| Material | Energy gap (eV) |
|---|---|
| Cr5Ru3 | 0 |
| RuS2 | 1.3 |